{"formula": "Pb5Ge2SiO11 (remanent, Czochralski-grown, along c, 298 K)", "source": "experimental", "spontaneous polarisation [μC/cm²]": 1.7}
{"formula": "LiNbO3 (stoichiometric, 300 K)", "source": "experimental", "spontaneous polarisation [μC/cm²]": 70}
{"formula": "Bi4Ti3O12 (Pc, ferroelectric monoclinic B1a1)", "source": "experimental", "spontaneous polarisation [μC/cm²]": 50}
{"formula": "PbTiO3 (along c)", "source": "experimental", "spontaneous polarisation [μC/cm²]": 75}
{"formula": "K4Ru(CN)6(H2O)3 (along [101])", "source": "experimental", "spontaneous polarisation [μC/cm²]": 1.1}
{"formula": "BaTiO3 (perovskite, along c, 296 K)", "source": "experimental", "spontaneous polarisation [μC/cm²]": 26}
{"formula": "LiNbO3 (along c, 298 K)", "source": "experimental", "spontaneous polarisation [μC/cm²]": 70}
{"formula": "NaNbO3 (73 K)", "source": "experimental", "spontaneous polarisation [μC/cm²]": 12}
{"formula": "BaTiO3 (saturation polarisation, at Curie temperature, 393 K)", "source": "experimental", "spontaneous polarisation [μC/cm²]": 18}
{"formula": "NaNbO3", "source": "experimental", "spontaneous polarisation [μC/cm²]": 11.7}
{"formula": "PbZr0.4Ti0.6O3 (film, from switching of epitaxial film, mostly c-axis oriented, along c)", "source": "experimental", "spontaneous polarisation [μC/cm²]": 65}
{"formula": "Bi4Ti3O12 (along a, 298 K)", "source": "experimental", "spontaneous polarisation [μC/cm²]": 46}